Values from experiment

composition, source, effective paramagnetic moment [μB]
"RuO2 (for Ru, 298 K)", measured, 0.62